What is the forbidden gap of PuCoGa₅? It has none, as it is a metal. Pt₅Th is metallic, so its forbidden gap is 0 eV.